composition, source, static permittivity
"K0.47Na0.47Li0.06Nb0.94Sb0.06O3 (ceramic, at 10 kHz, sintered ceramic)", experimental, 708
"Na0.5K0.5NbO3 (poled, along poling axis)", experimental, 306
"Ga2O3 (C2/m, β, semi-insulating, 20 kHz to 1 MHz, along perpendicular to (100), 298 K)", experimental, 10.2
"Al2O3 (R-3c, ceramic, α (corundum), no impurity added, 298 K)", experimental, 9.35
"Nb2O5 (film, reactively sputtered oxide)", experimental, 39
"TiO2 (P42/mnm, polycrystal, rutile, random crystal orientation)", experimental, 114
"SrTiO3 (film, MOCVD film, Ru electrodes)", experimental, 100
"CdSe (along c, 100 K)", experimental, 9.29
"CdTe (F-43m, zinc-blende, 80 K)", experimental, 9.6
"La0.5Ca0.5Mg0.25Ti0.75O3 (ceramic, at microwave frequency)", experimental, 43
"Al2O3 (film, approximate, 4.1 nm ALD film annealed at 850 C)", experimental, 10
ZnSiP2 (in the basal plane), experimental, 11.64